Researchers measured Pb2NiWO6 (powder, tetragonal perovskite, synthesised at high pressure, 173 K) and found that its unit cell is a = 8.006 Å, c = 7.92 Å. When LiTh2(PO4)3 (monoclinic) is measured, the unit cell is a = 17.43 Å, b = 6.82 Å, c = 8.14 Å. When Pu (α, 297 K) is measured, the unit cell is b = 4.824 Å. Researchers measured La0.9Ca0.1CrO3 (powder, orthorhombic GdFeO3 type, rhombohedral phase also present) and found that its unit cell is a = 5.488 Å, b = 5.461 Å, c = 7.728 Å.